Q: What superconducting temperature has been measured for BaPt4Ge12 (filled skutterudite)?
A: 5.35 K.